composition, source, resistivity [μΩ cm]
"SrRuO3 (pseudo-cubic perovskite, 298 K)", measured, 280
"Co60B24C16 (amorphous, 298 K)", measured, 152
Cu0.804Zn0.196 (0% cold work), measured, 5.1
"In (pure, annealed, 293 K)", measured, 9
Ti5Si3 (293 K), measured, 50
"Yb (α (fcc), 298 K)", measured, 29
W (293 K), measured, 5.4
"Hf (iodide hafnium with 0.7% Zr, 273 K)", measured, 33
Al (printed as conductivity), measured, 2.8
"Fe0.924Si0.076 (4 % Si taken as wt%, rounded value)", measured, 60
"Tb (at standard temperature, along c)", measured, 101
"NiTa3S6 (layered crystal, 298 K)", measured, 240